By experiment, one obtains for SnHPO4 (P21/c) a melting point of 330 °C.
Measurements on Cu (99.99% pure brazing filler, approximate value) yield a melting point of 1083 °C.
Measurements on K2PbCl4 yield a melting point of 490 °C.
Measurements on FeCl3(H2O)2.5 yield a melting point of 56 °C.
By experiment, one obtains for Ni (rounded to nearest 10 C) a melting point of 1450 °C.
Measurements on CuMoO4 (incongruent, melts with decomposition) yield a melting point of 820 °C.
Measurements on Sb2Se3 (congruent) yield a melting point of 617 °C.
By experiment, one obtains for NH4SCN a melting point of 147 °C.
Measurements on TlBi (Pm-3m, CsCl type) yield a melting point of 230 °C.
Measurements on PoBr4 (fcc, in Br2 vapour) yield a melting point of 324 °C.
By experiment, one obtains for LaC2 a melting point of 2500 °C.
Measurements on NH4N(NO2)2 (solid) yield a melting point of 92 °C.
Measurements on FeVO4 yield a melting point of 880 °C.
By experiment, one obtains for Na3AlF6 (cryolite) a melting point of 1027 °C.
Measurements on K2.5Bi8.5Se14 yield a melting point of 699 °C.
By experiment, one obtains for MnSi (cubic) a melting point of 1275 °C.
Measurements on Al6Si2O13 (Pbam, mullite, congruent; melting behaviour disputed) yield a melting point of 1890 °C.
By experiment, one obtains for CaWO4 (I41/a) a melting point of 1570 °C.
By experiment, one obtains for MgI2(H2O)8 a melting point of 41 °C.
Measurements on TaC yield a melting point of 3875 °C.
By experiment, one obtains for Kr (Fm-3m, fcc) a melting point of -156.6 °C.
Measurements on Tl2S (tetragonal, melt decomposes) yield a melting point of 448 °C.
By experiment, one obtains for Ar (solid) a melting point of -189.38 °C.
Measurements on Cd3Ag (incongruent) yield a melting point of 592 °C.
By experiment, one obtains for Ta (approximate, rounded value) a melting point of 3000 °C.
Measurements on BaGa2SiSe6 (trigonal, congruent) yield a melting point of 923 °C.
By experiment, one obtains for CuO a melting point of 1236 °C.
Measurements on Ti yield a melting point of 1650 °C.
Measurements on Cd(NO3)2(H2O)4 (congruent) yield a melting point of 59.5 °C.
Measurements on Mn2Sb (tetragonal) yield a melting point of 948 °C.
By experiment, one obtains for Cu (oxygen-free, hardened) a melting point of 1080 °C.
By experiment, one obtains for HPO2F2 a melting point of -96.5 °C.